## FeSO4(H2O)4 (rozenite, for Fe)
Measured results
quadrupole splitting: 3.13 mm/s

## Fe4C (Fe4N type, cube-face Fe site; ordered regions in aged martensite, for Fe, 80 K)
Measured results
quadrupole splitting: 0.011 mm/s

## BiFeO3 (rhombohedrally distorted perovskite, bulk, sextet 2 of two-sextet fit, for Fe, 298 K)
Measured results
quadrupole splitting: 0.1 mm/s

## FeSi2 (film, β, orthorhombic, second Fe site, negative sign in fit, for Fe)
Measured results
quadrupole splitting: 0.32 mm/s

## FeTiO3 (powder, ilmenite, Fe2+; natural, about 8% Fe2O3 in solid solution, for Fe, 298 K)
Measured results
quadrupole splitting: 0.72 mm/s

## K3Fe(CN)5NH3 (for Fe, 77 K)
Measured results
quadrupole splitting: 0.65 mm/s

## Rb2FeF5 (powder, for Fe, 77 K)
Measured results
quadrupole splitting: 0.7 mm/s

## SrFe12O19 (4f1 site, for Fe, 300 K)
Measured results
quadrupole splitting: 0.3 mm/s

## FeF2 (paramagnetic, above Néel temperature, approximate, for Fe)
Measured results
quadrupole splitting: 2.8 mm/s

## NaFeO2 (R-3m, α-NaFeO2 type layered rocksalt, high-spin Fe3+, initial uncharged cathode, for Fe)
Measured results
quadrupole splitting: 0.46 mm/s

## Rb2FeF5 (powder, for Fe, 300 K)
Measured results
quadrupole splitting: 0.72 mm/s

## ErRh4B4 (dilute 57Co/57Fe impurity, about 100 ppm, sample B, for Fe, 4 K)
Measured results
quadrupole splitting: 0.491 mm/s

## GaP (dilute 129I impurity from implanted 129mTe, as-implanted non-substitutional site, for I, 4.2 K)
Measured results
quadrupole splitting: 3.12 mm/s

## SrFe2Cr10O19 (4f1 site, paramagnetic, for Fe, 295 K)
Measured results
quadrupole splitting: 0.34 mm/s

## FeS2 (pyrite, natural mineral in paleosol, for Fe)
Measured results
quadrupole splitting: 0.64 mm/s

## SrFe3Cr9O19 (4f1 site, paramagnetic, for Fe, 295 K)
Measured results
quadrupole splitting: 0.33 mm/s

## Ni0.4Zn0.6Fe2O4 (Fd-3m, spinel, paramagnetic doublet, 10% of spectral area, for Fe)
Measured results
quadrupole splitting: 1.37 mm/s

## BaFe12O19 (hexaferrite, 2b site, for Fe, 80 K)
Measured results
quadrupole splitting: 2.2 mm/s

## CsSn2ClBr4 (for Sn, 80 K)
Measured results
quadrupole splitting: 0.92 mm/s

## AuBr3 (for Au, 4.2 K)
Measured results
quadrupole splitting: 1.27 mm/s

## YBa4Cu2.95Fe0.05O8.5 (1-4-3, doublet C; vacuum-annealed at 700 C, oxygen content nominal, for Fe, 298 K)
Measured results
quadrupole splitting: 1.259 mm/s

## FeSiO3 (P21/c, powder, clinoferrosilite, M2 site, Fe2+, in diamond anvil cell at zero pressure, for Fe, 298 K)
Measured results
quadrupole splitting: 1.933 mm/s

## ErFe4B (2c site, for Fe, 77 K)
Measured results
quadrupole splitting: 0.55 mm/s

## Sr0.95Ca0.05Fe0.5Co0.5O2.67 (cubic perovskite, nucleogenic 57Fe on Co sites, doublet A of three-doublet fit, for Fe, 298 K)
Measured results
quadrupole splitting: 0.56 mm/s